- AlCl3: melting point (lab-measured) 465.7 K
- Ta0.8Zr0.2C (solid solution 4TaC + ZrC): melting point (lab-measured) 4215 K
- Na4CaSi3O9: melting point (lab-measured) 1414 K
- K2SO4 (c,I): melting point (lab-measured) 1342 K
- Hf (β (bcc)): melting point (lab-measured) 2506 K
- SrLaAlO4: melting point (lab-measured) 1923 K
- Tl: melting point (lab-measured) 577.15 K
- NH3 (solid, triple point): melting point (lab-measured) 195.46 K
- Ag2SO4: melting point (lab-measured) 937 K
- HfO2: melting point (lab-measured) 3044 K
- MgO: melting point (lab-measured) 3090 K
- HNO3 (monoclinic): melting point (lab-measured) 231.6 K
- BaCs4(PO3)6 (congruent): melting point (lab-measured) 963 K
- O2 (solid): melting point (lab-measured) 55.2 K
- Nd3Ga5O12: melting point (lab-measured) 1833 K
- CuFeS2 (I-42d, chalcopyrite, contradictory reports, 1120 or 1150 K): melting point (lab-measured) 1150 K